Measured properties

formula	elastic constant C11 (experimental) [GPa]
Fe	243
NaBr (298 K)	40.2
InSb (77.6 K)	68.72
CsBr (298 K)	30.63
Al68.7Pd21.7Mn9.6 (quasicrystal)	216
PbS (Fm-3m, rock salt, 300 K)	127
MgO(Al2O3)3.5 (spinel, 298 K)	302.8
La3Ga5.5Nb0.5O14 (langanite)	192.99